Measured properties

## CoF2
Experimental results
melting point: 1200 °C

## Ta5Si3 (β)
Experimental results
melting point: 2500 °C

## B2S3 (monoclinic)
Experimental results
melting point: 563 °C

## Na1.875K1.125B3O6 (melting minimum of the solid solution series)
Experimental results
melting point: 836 °C

## ZrN
Experimental results
melting point: 2980 °C

## CaSiO3 (pseudo-wollastonite)
Experimental results
melting point: 1540 °C

## Bi2O3 (Fm-3m, δ, fluorite structure)
Experimental results
melting point: 804 °C

## LiF (Fm-3m, rocksalt)
Experimental results
melting point: 842 °C

## Cs3TiCl6
Experimental results
melting point: 770 °C

## KAlSiO4 (kaliophilite, approximate)
Experimental results
melting point: 1800 °C

## Li4SiO4
Experimental results
melting point: 1250 °C

## BaWO4
Experimental results
melting point: 1490 °C

## MoB (congruent)
Experimental results
melting point: 2550 °C

## BrO3F (solid)
Experimental results
melting point: -110 °C

## XeTa2F12
Experimental results
melting point: 84 °C

## Cu (pure, oxygen-free)
Experimental results
melting point: 1084.1 °C

## Cr23C6
Experimental results
melting point: 1580 °C

## VN (Fm-3m, rock salt)
Experimental results
melting point: 2360 °C

## Mg3Sb2
Experimental results
melting point: 1250 °C

## PbO
Experimental results
melting point: 884 °C

## NiSi2 (Fm-3m, CaF2 type)
Experimental results
melting point: 993 °C

## Tl2S
Experimental results
melting point: 449 °C

## TaAl3
Experimental results
melting point: 1608 °C

## Se (γ, hexagonal)
Experimental results
melting point: 217 °C

## BF3
Experimental results
melting point: -128 °C

## WC (hexagonal, approximate)
Experimental results
melting point: 2800 °C

## Na3Sb (Na3Bi type)
Experimental results
melting point: 856 °C

## Al2SiO5 (sillimanite, incongruent)
Experimental results
melting point: 1545 °C

## SnCl4(NOCl)2
Experimental results
melting point: 180 °C

## LaTe (cubic)
Experimental results
melting point: 1777 °C

## Al (thermodynamic scale)
Experimental results
melting point: 658.7 °C

## In6As4S3Se9 (congruent)
Experimental results
melting point: 820 °C